Values from experiment

Experiments find that Bi2Sr1.5Ca1.5Cu2O8.22 (orthorhombic) has a unit cell of b = 5.4 Å.

Experiment gives BaY2CuO5 (powder, Pbnm setting) a unit cell of a = 7.134 Å, b = 12.181 Å, c = 5.658 Å.

Experiment gives Cu6Hg0.973SiS5.973 (cubic) a unit cell of a = 9.894 Å.

Experiment gives NaFePO4F (orthorhombic) a unit cell of b = 14.122 Å.

Experiments find that FeN (F-43m, zincblende) has a unit cell of a = 4.307 Å.

Experiments find that SmBa2Cu3O7 (ceramic, orthorhombic 1-2-3, oxygen content 7-delta) has a unit cell of a = 3.85 Å, b = 3.91 Å, c = 11.737 Å.

Experiments find that Sb2O4 (powder, α (cervantite)) has a unit cell of a = 5.456 Å, b = 4.814 Å, c = 11.787 Å.

Experiment gives K2Cd2(SO4)3 (orthorhombic, 298 K) a unit cell of a = 10.208 Å, b = 10.284 Å, c = 10.166 Å.

Experiments find that Fe0.3Cu0.7 (fcc, metastable solid solution, mechanically alloyed) has a unit cell of a = 3.619 Å.

Experiments find that Fe (α (bcc), 293 K) has a unit cell of a = 2.866 Å.

Experiments find that Ca2Pb2O5(OH)2 (orthorhombic) has a unit cell of a = 5.661 Å, b = 6.133 Å, c = 15.25 Å.

Experiments find that Pt5Cd21 (γ-brass type) has a unit cell of a = 9.88 Å.

Experiments find that NiSb2 (marcasite, 298 K) has a unit cell of a = 5.184 Å.

Experiment gives Cs4Ge2Se6 (monoclinic) a unit cell of a = 14.252 Å, b = 7.4 Å, c = 10.335 Å.

Experiments find that Fe2O3 (P41212, maghemite (gamma), tetragonal) has a unit cell of a = 8.35 Å, c = 25 Å.

Experiments find that SrFe12O19 (M-type) has a unit cell of a = 5.884 Å, c = 23.063 Å.

Experiment gives Cu7As (algodonite, orthorhombic) a unit cell of a = 2.59 Å, b = 4.55 Å, c = 4.23 Å.

Experiment gives UGaNi (P-62m, Fe2P type, 298 K) a unit cell of c = 4.022 Å.

Experiment gives BN (R3m, rhombohedral) a unit cell of a = 2.507 Å, c = 10 Å.

Experiment gives K2Ni(SO4)2(H2O)6 (Tutton's salt) a unit cell of a = 8.985 Å, b = 12.167 Å, c = 6.128 Å.

Experiments find that Ce2SiS5 (monoclinic) has a unit cell of a = 7.548 Å, b = 12.558 Å, c = 7.829 Å.

Experiment gives CoAsS (alloclasite) a unit cell of a = 4.661 Å, c = 3.411 Å.

Experiment gives LaNi2 (Fd-3m, MgCu2 type) a unit cell of a = 7.387 Å.

Experiments find that KIO4 (I41/a, H0_4 type) has a unit cell of a = 5.76 Å, c = 12.66 Å.

Experiment gives SiO2 (P41212, α-cristobalite, 298 K) a unit cell of a = 4.972 Å, c = 6.922 Å.

Experiments find that Nb2Co4O9 (P-3c1, Nb2Mn4O9 type) has a unit cell of a = 5.177 Å, c = 14.168 Å.

Experiment gives Sr2(BN2)Cl (orthorhombic) a unit cell of b = 4.161 Å.

Experiments find that NaTcO4 (I41/a, scheelite type) has a unit cell of a = 5.34 Å, c = 11.87 Å.

Experiment gives Li2MnCl4 (Fd-3m, powder, inverse spinel) a unit cell of a = 10.503 Å.

Experiments find that (NH4)3Tc2Cl8(H2O)2 has a unit cell of a = 13.04 Å, c = 8.4 Å.

Experiments find that TiC (cubic) has a unit cell of a = 4.328 Å.

Experiment gives ThNBr (P4/nmm, PbFCl type) a unit cell of a = 4.11 Å, c = 7.468 Å.